Values from experiment

formula	Debye temperature (experimental) [K]
Tb (α', value at 0 K, elastic)	177
Ca0.5Sr0.5F2 (diffraction)	346
Pd (mostly from low-temperature calorimetry)	274
Ti0.5Nb0.5 (read from smoothed curve through measured data, calorimetric)	236
MgAl2O4 (Fd-3m, spinel, natural, elastic, 775 K)	841
Pt (Fm-3m, fcc, bulk value)	234
La (at T about half the Debye temperature, calorimetric)	130
Sn (white, low-temperature limit, normal state, calorimetric)	189
NaCl (limit T to 0 K, elastic, 0 K)	321.9
ZrC (per gram-atom basis, average or preferred value, calorimetric)	649
Ga (low-temperature limit, calorimetric, 0 K)	325
Fe	478
InP (zincblende, 300 K)	321
Cu (from room-temperature elastic constants, elastic, 298 K)	333
CsI (Pm-3m, CsCl type, elastic)	115
La (double hcp (α), 0 K)	142
Ba (determined at low temperature)	110
Cd (295 K)	175
Li (at T about half the Debye temperature, calorimetric)	420
Ag (Fm-3m, fcc, calorimetric, 0 K)	228
Y2O2SO4 (powder, common value for Y, La and Eu compounds, +/-50 K, calorimetric)	360
Mo4O11 (γ, calorimetric)	410
Rb (Im-3m, bcc, 0 K)	54
LaRhSi3 (calorimetric)	357
Ti0.6Nb0.4	225
CoSb3 (Im-3, skutterudite, 95% dense, elastic, 298 K)	319
Li (extrapolated to 0 K, elastic, 0 K)	335.9
InN	600
CaTiO3 (from low-temperature heat capacity, calorimetric)	750
SrCu2O3 (approximate value, calorimetric)	400
SiO2 (quartz, from room-temperature elastic constants, elastic, 298 K)	570
Mn (calorimetric)	412